- CaFe2As2 (Fe sublattice, undoped): Néel temperature (lab-measured) 173 K